Values from experiment

- CdTe ((111) face, PbTe on CdTe(111)B, with PbTe): size of the conduction band offset (measured) 1.145 eV
- HfO2 (film, barrier for electron injection from silicon substrate, approximate, with Si, HfO2's edge is higher): size of the conduction band offset (measured) 1.13 eV
- In0.53Ga0.47As (low temperature, about 0 K, with InP, InP's edge is higher): size of the conduction band offset (measured) 0.252 eV
- SiO2 (amorphous, film, thermal oxide, with Si, SiO2's edge is higher): size of the conduction band offset (measured) 3.23 eV
- GaN (beta-Ga2O3 formed by thermal oxidation of GaN, with Ga2O3, 298 K): size of the conduction band offset (measured) 0.1 eV
- Bi2O3 (α, core-shell heterojunction, derived from valence offset and gaps, with BiOBr, BiOBr's edge is higher): size of the conduction band offset (measured) 0.92 eV
- Al0.25Ga0.75As (with In0.2Ga0.8As, Al0.25Ga0.75As's edge is higher): size of the conduction band offset (measured) 0.36 eV
- Ge ((110) face, with GaAs, GaAs's edge is higher): size of the conduction band offset (measured) 0.39 eV
- Ge (n-Ge on p-Si heterojunction, with Si, 298 K): size of the conduction band offset (measured) 0.24 eV
- Lu2O3 (film, ALD film, with GaAs, Lu2O3's edge is higher): size of the conduction band offset (measured) 2.1 eV
- SiC (F-43m, 3C, with SiO2): size of the conduction band offset (measured) 3.7 eV
- CdSe (amorphous Si on cleaved CdSe, staggered gaps, with Si): size of the conduction band offset (measured) 0.57 eV